The accepted value for the band gap of Y₂O₃ is about 5.6 eV.

What is the band gap of Y? It has none, as it is a metal.